[measured] Hg3TeI4 (cubic, experimental; cation-deficient cell Hg2.48Te0.8I3.2): density = 7 g/cm³
[measured] Se (A8 (stable form), 298 K): density = 4.8 g/cm³
[measured] GaSe (hexagonal, layered): density = 5 g/cm³
[measured] SiO2 (quartz, approximate value): density = 2.7 g/cm³
[measured] BiS: density = 7.7 g/cm³
[measured] Ca2LaGeS4Cl3 (hexagonal, calculated from X-ray cell): density = 3.4 g/cm³
[measured] AlN (P63mc, wurtzite): density = 3.3 g/cm³
[measured] NaAlSi2O6 (C2/c, jadeite, 298 K): density = 3.3 g/cm³